Laboratory data

ZrSiO4 (ceramic, zircon, corrected to zero porosity, 473 K) | lab-measured | thermal conductivity 5.693 W/(m K)
Na (298 K) | lab-measured | thermal conductivity 131.4 W/(m K)
Fe (normal conditions) | lab-measured | thermal conductivity 84 W/(m K)
SiC (ceramic, hot-pressed with small BeO addition) | lab-measured | thermal conductivity 270 W/(m K)
CaCO3 (calcite, in the basal plane, 323 K) | lab-measured | thermal conductivity 3 W/(m K)
ZrO2 (ceramic, tetragonal (Y-TZP), yttria-stabilised) | lab-measured | thermal conductivity 3 W/(m K)
Cu (pure, 773 K) | lab-measured | thermal conductivity 358 W/(m K)
W (1500 K) | lab-measured | thermal conductivity 106 W/(m K)